{"formula": "SiC (whisker)", "source": "lab-measured", "linear thermal expansion coefficient [10⁻⁶/K]": 4.5}
{"formula": "TiO2 (I41/amd, anatase, natural sample, along a, 298 to 1073 K)", "source": "lab-measured", "linear thermal expansion coefficient [10⁻⁶/K]": 6.6}
{"formula": "Be (P63/mmc, α, hcp, in the basal plane, 293 K)", "source": "lab-measured", "linear thermal expansion coefficient [10⁻⁶/K]": 12}
{"formula": "LaNbO4 (C2/c, monoclinic fergusonite-type, average below the monoclinic-tetragonal transition)", "source": "lab-measured", "linear thermal expansion coefficient [10⁻⁶/K]": 14}
{"formula": "Be (polycrystal, grade I-70H)", "source": "lab-measured", "linear thermal expansion coefficient [10⁻⁶/K]": 11.3}
{"formula": "MnCO3 (rhodochrosite, along a, 297 to 773 K)", "source": "lab-measured", "linear thermal expansion coefficient [10⁻⁶/K]": 1.8}
{"formula": "SiO2 (amorphous, fused silica, Corning 7940, 73 K)", "source": "lab-measured", "linear thermal expansion coefficient [10⁻⁶/K]": -0.6}
{"formula": "Th0.15Ce0.70Zr0.15O2 (Fm-3m, fluorite, 293 to 1473 K)", "source": "lab-measured", "linear thermal expansion coefficient [10⁻⁶/K]": 11.58}